compound, source, resistivity [μΩ cm]
Mo0.744Re0.256 (1173 K), experimental, 55
Ag0.2972Pd0.7028 (273 K), experimental, 40.4
"Th (residual resistivity subtracted, 80 K)", experimental, 3.34
W0.752Re0.248 (1773 K), experimental, 68.5
Ir (273 K), experimental, 4.8
Be (electrical conductivity), experimental, 3.56
Mo (bulk), experimental, 5.7
Co (near 273 K (temperature printed as 237 K)), experimental, 5.57
Fe0.9905Ni0.0095 (293 K), experimental, 12
"Fe (ideally pure, 295 K)", experimental, 9.8
"Li (electrical conductivity, 298 K)", experimental, 9.35
Zr (293 K), experimental, 41
"Ag (ideally pure element, intrinsic part, 80 K)", experimental, 0.29
"Zn (printed as conductivity, 293 K)", experimental, 5.99
Mo (373 K), experimental, 8
"Pt (bulk metal, 293 K)", experimental, 10
"Ce (electrical conductivity, 298 K)", experimental, 76.9
"K (bcc, electrical conductivity, 273 K)", experimental, 7.14
"Ag0.805Al0.195 (5.71 wt% Al, homogeneous solid solution, 273 K)", experimental, 25.4
"Mo (bcc, 293 K)", experimental, 5.34
"Tb (ideal, residual resistivity subtracted, 150 K)", experimental, 64
"Ta (bcc, 293 K)", experimental, 12.4
"CoSi2 (film, evaporated Co on crystalline Si, annealed 900 C in vacuum, 298 K)", experimental, 15
Ag (300 K), experimental, 1.68